Measured properties

According to lab measurements, TiO2 (P42/mnm, rutile, along c, 80 K) has a thermal conductivity of 0.28 W/(cm K). In the laboratory, HgTe (3e+17 carriers per cm³, lattice part, n-type, 300 K) shows a thermal conductivity of 0.019 W/(cm K).